Reported measurements

When Li2TeO4 (P4122, tetragonal, distorted inverse spinel) is measured, the unit cell is a = 6.045 Å, c = 8.29 Å.
Researchers measured MnSO4 (powder, α) and found that its unit cell is a = 5.267 Å.
When Zr2InC is measured, the unit cell is a = 3.34 Å, c = 14.91 Å.
Researchers measured ZnMn2O4 (tetragonally distorted spinel, face-centred pseudo-cubic cell, 298 K) and found that its unit cell is a = 8.087 Å.
Researchers measured LaMnO3.01 (orthorhombic, GdFeO3 type, Pnma setting, 2.0% Mn4+) and found that its unit cell is a = 5.74 Å, b = 7.693 Å.
When HoFe11Ti (I4/mmm, ThMn12 type) is measured, the unit cell is a = 8.47 Å, c = 4.77 Å.
When HfRe2 (P63/mmc, MgZn2 type (C14)) is measured, the unit cell is a = 5.249 Å, c = 8.593 Å.
When Na3Pt4Ge4 (I-43m) is measured, the unit cell is a = 7.614 Å.
Researchers measured AuI (powder, tetragonal) and found that its unit cell is a = 4.35 Å, c = 13.73 Å.
When Li0.04Mn0.96Te (P63/mmc, NiAs type) is measured, the unit cell is a = 4.144 Å, c = 6.708 Å.
When CaMg(B3O4(OH)3)2(H2O)3 (hydroboracite) is measured, the unit cell is a = 11.76 Å, b = 6.66 Å, c = 8.23 Å.
When Kr (Fm-3m, fcc, 96 K) is measured, the unit cell is a = 5.796 Å.
Researchers measured CaGe4O9 (hexagonal) and found that its unit cell is a = 11.12 Å, c = 4.73 Å.
When LiCdP (F-43m, MgAgAs type) is measured, the unit cell is a = 6.096 Å.
When B4C is measured, the unit cell is a = 5.599 Å, c = 12.075 Å.
Researchers measured Co2.61Fe0.39Sn2S2 (trigonal, hexagonal axes) and found that its unit cell is a = 5.367 Å, c = 13.199 Å.
When DyBa2Cu3O7 (orthorhombic 123) is measured, the unit cell is b = 3.886 Å.
Researchers measured ZnS (P63mc, wurtzite) and found that its unit cell is a = 3.83 Å, c = 6.25 Å.
Researchers measured K2Ga2As3 (monoclinic) and found that its unit cell is a = 13.782 Å, b = 6.379 Å, c = 15.644 Å.
Researchers measured Fe3O4 (magnetite, annealed, vacancy concentration 2e17 cm-3) and found that its unit cell is a = 8.398 Å.
Researchers measured La2CuO4 (K2NiF4 type, orthorhombic Bmab, approximate, a ≈ b) and found that its unit cell is a = 5.4 Å.
Researchers measured K2NaMoF6 (Fm-3m, cubic elpasolite) and found that its unit cell is a = 8.501 Å.
When YSi (BCr type) is measured, the unit cell is a = 4.269 Å, b = 10.555 Å, c = 3.837 Å.
Researchers measured Cr2Ca3(SiO4)3 (Ia-3d, uvarovite (garnet, S1_4)) and found that its unit cell is a = 11.95 Å.